Measurements on FeV2O4 (spinel, approximate, ferrimagnetic transition) yield a Curie temperature of 110 K.

By experiment, one obtains for Pr0.4Dy0.6Al2 (in a field of 19 kOe) a Curie temperature of 62 K.

Measurements on Gd (hcp (α)) yield a Curie temperature of 292 K.

Measurements on Sr2CrReO6 (ordered double perovskite) yield a Curie temperature of 615 K.

By experiment, one obtains for Ni53Mn23.5Ga23.5 (polycrystal, as-spun ribbon, not annealed, incompletely crystallised, in 100 Oe) a Curie temperature of 345 K.

Measurements on La0.65Ca0.35MnO3 (at 1610 Oe) yield a Curie temperature of 220 K.

By experiment, one obtains for PrFe7 a Curie temperature of 283 K.

By experiment, one obtains for La0.85K0.15MnO3 (perovskite) a Curie temperature of 309.7 K.

By experiment, one obtains for TbFeSi (P4/nmm, PbFCl type) a Curie temperature of 125 K.

Measurements on Ce0.8Nd0.2Al2 (in a field of 19 kOe) yield a Curie temperature of 12 K.

By experiment, one obtains for Dy3Ni7B2 (P63/mmc) a Curie temperature of 22.8 K.

Measurements on Ni94.4Co0.5Mo5.0 (polycrystal) yield a Curie temperature of 355 K.